Bi0.6La0.4FeO3 (powder, for Fe, 298 K) by measurement -> hyperfine field 505 kOe
EuIn3 (for Eu, 0 K) by measurement -> hyperfine field 230 kOe
Fe (particles electrochemically reduced on carbon electrode in 4 M KOH at -1.2 V, for Fe) by measurement -> hyperfine field 330 kOe
Cs2FeF5 (extrapolated to 0 K, for Fe, 0 K) by measurement -> hyperfine field 340 kOe
Fe74Cr6B20 (amorphous, mean of field distribution, for Fe, 297 K) by measurement -> hyperfine field 170 kOe
Fe0.941Al0.059 (Fe with no Al in first two neighbour shells, 2.96 wt% Al, for Fe, 298 K) by measurement -> hyperfine field 330.7 kOe
Nd2Fe17N2.6 (18f site, 6-fold magnetic subgroup, for Fe, 85 K) by measurement -> hyperfine field 318 kOe
EuCl2 (151Eu, Eu2+, for Eu, 0.054 K) by measurement -> hyperfine field 315 kOe
FeBe2 (P63/mmc, MgZn2 type, for Fe, 298 K) by measurement -> hyperfine field 192 kOe
Fe2.95Sn0.05O4 (powder, Sn4+ on B site, for Sn, 300 K) by measurement -> hyperfine field 195 kOe
Ni0.2Fe2.8O4 (Fd-3m, polycrystal, spinel, A (tetrahedral) site, for Fe, 298 K) by measurement -> hyperfine field 490 kOe
Ca2FeMoO6 (ordered perovskite, for Fe, 0 K) by measurement -> hyperfine field 490 kOe